Laboratory data

As measured, RbBr is found to have a zone-centre LO phonon of 3.804 THz.

As measured, GaAs (300 K) is found to have a zone-centre LO phonon of 8.6 THz.

As measured, GaAs (n- and p-doped, 2e18 cm-3) is found to have a zone-centre LO phonon of 8.75 THz.

As measured, InSb (cubic) is found to have a zone-centre LO phonon of 5.7 THz.

RbI was studied experimentally, and its zone-centre LO phonon equals 3.1513 THz.

PbTe was studied experimentally, and its zone-centre LO phonon equals 3.2 THz.

AlSb was studied experimentally, and its zone-centre LO phonon equals 10.2 THz.

As measured, ZnTe (F-43m, zinc blende, 298 K) is found to have a zone-centre LO phonon of 6.2 THz.

As measured, GaSb is found to have a zone-centre LO phonon of 7.3 THz.

GaAs (n-doped, photoexcited, uncoupled LO mode, 298 K) was studied experimentally, and its zone-centre LO phonon equals 8.8 THz.

As measured, AlN is found to have a zone-centre LO phonon of 27.5 THz.

GaP (F-43m, zinc blende, 298 K) was studied experimentally, and its zone-centre LO phonon equals 12.06 THz.

As measured, Ge (Fd-3m, diamond, TO and LO degenerate at zone centre, 300 K) is found to have a zone-centre LO phonon of 9.02 THz.